Experimental results

Experiments find that Al (deduced from experiment) has an electron–phonon coupling constant of 0.42. Experiments find that Nb75Ge25 (amorphous, derived from measured Tc and Debye temperature, McMillan) has an electron–phonon coupling constant of 0.63. Experiments find that Nb (empirical, from tunnelling or Tc measurements) has an electron–phonon coupling constant of 0.97. Experiment gives In0.07Tl0.93 (tunnelling) an electron–phonon coupling constant of 0.89. Experiments find that V3Ga0.1Sn0.9 (A15) has an electron–phonon coupling constant of 0.53. Experiment gives Bi2Tl an electron–phonon coupling constant of 1.6. Experiments find that Nb0.139Mo0.323Ru0.347Rh0.091Pd0.100 (hcp) has an electron–phonon coupling constant of 0.66. Experiment gives Nb0.2Mo0.8 (bcc, from measured Tc with mu* = 0.13, McMillan) an electron–phonon coupling constant of 0.33. Experiments find that Pb (empirical value) has an electron–phonon coupling constant of 1.55. Experiment gives V3Ga0.4Si0.6 (Pm-3n, A15) an electron–phonon coupling constant of 0.72. Experiments find that V3Sn (Pm-3n, A15) has an electron–phonon coupling constant of 0.56. Experiments find that Cr (film, from electron relaxation time, Debye phonon spectrum assumed, 298 K) has an electron–phonon coupling constant of 0.13. Experiment gives Re0.56Nb0.11Zr0.11Hf0.11Ti0.11 (hcp, McMillan) an electron–phonon coupling constant of 0.57. Experiments find that Pb0.9Cu0.1 (amorphous, film, tunnelling) has an electron–phonon coupling constant of 2. Experiment gives Mo61Ru39 (P42/mnm, σ, Coulomb pseudopotential taken as 0.13, McMillan) an electron–phonon coupling constant of 0.64. Experiments find that La0.60Y0.40 (P63/mmc, dhcp, from Tc and Debye temperature with mu* = 0.17, McMillan) has an electron–phonon coupling constant of 0.6. Experiments find that Nb3Sn (A15, heavily damaged (disordered) sample, residual resistivity 95.7 uohm cm) has an electron–phonon coupling constant of 0.97. Experiment gives TaC an electron–phonon coupling constant of 0.62. Experiment gives Zr (empirical, from tunnelling, Tc and specific heat) an electron–phonon coupling constant of 0.45. Experiments find that Be has an electron–phonon coupling constant of 0.2. Experiment gives V3Si (A-15, McMillan) an electron–phonon coupling constant of 1.12. Experiment gives Nb0.753Ge0.247 (Pm-3n, film, A15, tunnelling) an electron–phonon coupling constant of 1.83. Experiments find that Nb3Sn (Pm-3n, A15, McMillan) has an electron–phonon coupling constant of 1.44. Experiment gives Nb0.139Mo0.323Ru0.347Rh0.091Pd0.100 (P63/mmc, hcp) an electron–phonon coupling constant of 0.66.